compound	unit cell (measured)
ThNi (orthorhombic)	a = 14.51 Å, b = 4.31 Å, c = 5.73 Å
Pu2FeGa8 (P4/mmm, Ho2CoGa8 type)	a = 4.28 Å, c = 11.105 Å
Ca0.875Mn0.125CO3 (R-3c, G0_1 (calcite type))	a = 4.96 Å, c = 16.85 Å
NaCl (299 K)	a = 5.641 Å
Mg5Si2O8F2 (chondrodite, 298 K)	a = 7.89 Å, b = 4.743 Å, c = 10.29 Å
Fe7S8 (pyrrhotite, monoclinic, larger face-centred pseudohexagonal cell, 8 Fe7S8 per cell)	a = 11.9 Å, b = 6.865 Å, c = 22.72 Å
MgY4S7 (Y5S7 type)	a = 12.66 Å, b = 3.8 Å, c = 11.45 Å
S3N2O2	a = 16.389 Å, b = 4.572 Å, c = 6.79 Å
K3Pd(SO3)2HCl2 (orthorhombic)	a = 15.083 Å, b = 10.391 Å, c = 7.002 Å
AlB12 (tetragonal)	a = 10.17 Å, c = 14.28 Å
CaMg2Ni9 (R-3m, LaMg2Ni9 type)	a = 4.925 Å, c = 23.787 Å
AuHf2 (I4/mmm, C11b)	a = 3.231 Å, c = 11.606 Å
KH2PO4 (tetragonal, paraelectric phase)	a = 7.453 Å
Fe5.25Ni3.75S8 (pentlandite, cubic)	a = 10.196 Å
InP (F-43m, zincblende, 156 K)	a = 5.866 Å
EuTiO3 (perovskite type)	a = 3.897 Å
AlN (film, relaxed MBE layer on sapphire)	a = 3.111 Å, c = 4.98 Å
K2SeO4 (β-K2SO4 type, Pmcn setting, 298 K)	a = 6.003 Å, b = 10.466 Å, c = 7.661 Å
KTiOAsO4 (298 K)	a = 13.125 Å, b = 6.572 Å, c = 10.786 Å
Ti (bcc, high-temperature phase, above 880 C)	a = 3.32 Å
NaInO2 (R-3m, CsCl2I type)	a = 3.235 Å, c = 16.35 Å
Y (α)	a = 3.647 Å, c = 5.731 Å
TiCl4	a = 9.7 Å, b = 6.48 Å, c = 9.75 Å
ScVO4 (I41/amd, powder)	a = 6.777 Å, c = 6.134 Å